formula & method & core-level binding energy [eV] \\
\hline
P (2p3/2, for P) & experiment & 129.9 \\
Pb (4p3/2, for Pb) & experiment & 643.4 \\